As measured, NaCl (low-temperature limit, calorimetric, 0 K) is found to have a Debye temperature of 321 K. As measured, C24K (calorimetric) is found to have a Debye temperature of 372.9 K. As measured, Li (Debye fit near T = 0.3 theta, calorimetric) is found to have a Debye temperature of 420 K. As measured, Mo (bcc) is found to have a Debye temperature of 380 K. Pr (from measurements near half the Debye temperature) was studied experimentally, and its Debye temperature equals 120 K. Y (approximate value) was studied experimentally, and its Debye temperature equals 214 K. RbC8 (from in-plane resistivity, approximate Bloch-Gruneisen behaviour, in the basal plane, resistivity) was studied experimentally, and its Debye temperature equals 296 K. NaI (Fm-3m, rock salt, elastic) was studied experimentally, and its Debye temperature equals 156.1 K.